## UFe4P12 (Im-3, filled skutterudite, Curie-Weiss fit above 400 K, for U)
Measured results
effective paramagnetic moment: 3 μB

## Mn0.60Rh0.40 (for Mn)
Measured results
effective paramagnetic moment: 2.6 μB

## USb2 (P4/nmm, for U)
Measured results
effective paramagnetic moment: 2.47 μB

## RbMnF5 (approximate value, for Mn)
Measured results
effective paramagnetic moment: 3.9 μB

## MoBr3 (room-temperature value, reduced by antiferromagnetic Mo-Mo coupling, for Mo, 298 K)
Measured results
effective paramagnetic moment: 1.2 μB

## VI2(H2O)6 (for V, 290 K)
Measured results
effective paramagnetic moment: 3.9 μB

## TlFeI3 (Pnma, orthorhombic, for Fe)
Measured results
effective paramagnetic moment: 6.7 μB

## GdFe4As12 (Im-3, filled skutterudite, per formula unit, one rare-earth atom, for Gd)
Measured results
effective paramagnetic moment: 8.09 μB

## Pr2(SO4)3(H2O)8 (mean moment at 300 K, for Pr, 300 K)
Measured results
effective paramagnetic moment: 3.482 μB

## Na2TbO3 (for Tb)
Measured results
effective paramagnetic moment: 7.6 μB

## MnAs0.9P0.1 (Pnma, MnP type, low-spin state, low-temperature Curie-Weiss region above Néel point, for Mn)
Measured results
effective paramagnetic moment: 2.09 μB

## DyMn12 (I4/mmm, ThMn12 type, from data above the Neel temperature; small Mn contribution included, for Dy)
Measured results
effective paramagnetic moment: 10.5 μB

## Cs2OsBr6 (for Os, 300 K)
Measured results
effective paramagnetic moment: 1.76 μB

## K2VF5(H2O) (for V)
Measured results
effective paramagnetic moment: 2.85 μB

## Fe(NH4)(SO4)2(H2O)12 (from Curie constant, for Fe)
Measured results
effective paramagnetic moment: 5.86 μB

## Pr2Ir2O7 (Fd-3m, pyrochlore, approximate value, for Pr)
Measured results
effective paramagnetic moment: 3 μB

## HoPd2Si (Pnma, Fe3C type, for Ho)
Measured results
effective paramagnetic moment: 10.53 μB

## Co(NH4)2(SO4)2(H2O)6 (Tutton salt, for Co, along principal axis 1, 84.7 K)
Measured results
effective paramagnetic moment: 5.39 μB

## V6O11 (above the metal-insulator transition, for V)
Measured results
effective paramagnetic moment: 2.06 μB

## MnP (above 291.5 K, for Mn)
Measured results
effective paramagnetic moment: 2.92 μB

## ReF6 (temperature-independent term subtracted, for Re, 14 to 296 K)
Measured results
effective paramagnetic moment: 0.25 μB

## (Cu0.6Zr0.4)95Fe5 (amorphous, 5 at.% Fe in Cu60Zr40 glass, for Fe)
Measured results
effective paramagnetic moment: 0.8 μB

## NiCl2 (R-3m, CdCl2 type, for Ni)
Measured results
effective paramagnetic moment: 3.32 μB

## BaRhF6 (BaGeF6 type, for Rh)
Measured results
effective paramagnetic moment: 2.06 μB

## Sc2CoIr5B2 (for Co, 350 K)
Measured results
effective paramagnetic moment: 2.9 μB

## UBe13 (Fm-3c, polycrystal, NaZn13 type, Curie-Weiss fit, data up to 1000 K, for U)
Measured results
effective paramagnetic moment: 3.4 μB

## Nd2S3 (γ, for Nd)
Measured results
effective paramagnetic moment: 3.61 μB

## Pr2(CO3)3(H2O)8 (for Pr)
Measured results
effective paramagnetic moment: 3.43 μB

## CuSO4(H2O)5 (Curie-Weiss fit down to 14 K, for Cu)
Measured results
effective paramagnetic moment: 1.92 μB

## MoI3 (room-temperature value, reduced by antiferromagnetic Mo-Mo coupling, for Mo, 298 K)
Measured results
effective paramagnetic moment: 1.4 μB

## TbB6 (for Tb)
Measured results
effective paramagnetic moment: 9.4 μB

## K3W2Cl9 (from susceptibility, for W)
Measured results
effective paramagnetic moment: 0.4 μB